When Na1.2Al1.2Si1.8O6(H2O) (at 589 nm, analcime, synthetic, mean index) is measured, the refractive index is 1.5.

Researchers measured MnCO3 (R-3c, at 589 nm, rhodochrosite, in the basal plane) and found that its refractive index is 1.8.

When SiO2 (amorphous, visible range) is measured, the refractive index is 1.5.

Researchers measured KH2PO4 (at 546 nm, tetragonal -42m, in the basal plane) and found that its refractive index is 1.5.

When LiNbO3 (at 190.7 nm, in the basal plane) is measured, the refractive index is 1.8.

When PbSbO2Cl (at 671 nm, greatest principal value) is measured, the refractive index is 2.4.

When AgCN (at 589 nm, along c, 298 K) is measured, the refractive index is 1.9.

Researchers measured NaFe3Al6B3Si6O30F (at 589 nm, buergerite (tourmaline), in the basal plane) and found that its refractive index is 1.7.